Pt (14.9 at% Ni initial concentration, for Ni, 1316 K) by measurement -> diffusion coefficient 5.2e-11 cm²/s
Ti0.9882Ni0.0118 (Im-3m, β, for Ti, 1184.15 K) by measurement -> diffusion coefficient 1.15e-09 cm²/s
Si (for In, 1273 K) by measurement -> diffusion coefficient 8e-15 cm²/s
Na (solid near melting point, for Na) by measurement -> diffusion coefficient 1.9e-07 cm²/s
Co0.355Ni0.354Fe0.291 (fcc, main ternary interdiffusion coefficient, Fe solvent-fixed frame, for Ni, 1588 K) by measurement -> diffusion coefficient 7.3e-10 cm²/s
Ti0.962Al0.038 (β, intrinsic diffusion, for Ti, 1523 K) by measurement -> diffusion coefficient 4.61e-09 cm²/s
Cu (at 0.95 of melting temperature, for Cu) by measurement -> diffusion coefficient 2.4e-09 cm²/s
CdTe (effective, at Cd pressure 0.04 Pa, for P, 1223 K) by measurement -> diffusion coefficient 4e-09 cm²/s
Cu0.8756Au0.1244 (intrinsic diffusivity in concentration gradient, for Cu, 1133 K) by measurement -> diffusion coefficient 1.69e-09 cm²/s
BaSO4 (freshly grown crystals in aqueous solution, short times after growth halted, for Sr, 298 K) by measurement -> diffusion coefficient 2e-14 cm²/s
Ta (polycrystal, read from a graph, for Co, 2128 K) by measurement -> diffusion coefficient 1.4e-09 cm²/s
Fe (α, for H, 1173 K) by measurement -> diffusion coefficient 0.00063 cm²/s